## CaTiO3 (perovskite)
Measured results
heat of fusion: 47.61 kJ/mol

## Al2O3 (hexagonal)
Measured results
heat of fusion: 107 kJ/mol

## NiBr2
Measured results
heat of fusion: 56 kJ/mol

## Ag2S
Measured results
heat of fusion: 7.9 kJ/mol

## Ba (β)
Measured results
heat of fusion: 7.657 kJ/mol

## Sr
Measured results
heat of fusion: 7.4308 kJ/mol

## Cd
Measured results
heat of fusion: 6.21 kJ/mol

## CsI
Measured results
heat of fusion: 24 kJ/mol

## Cu
Measured results
heat of fusion: 13.39 kJ/mol

## Ti
Measured results
heat of fusion: 15.47 kJ/mol

## CdSb (Pbca)
Measured results
heat of fusion: 32.04 kJ/mol

## WO3
Measured results
heat of fusion: 71.18 kJ/mol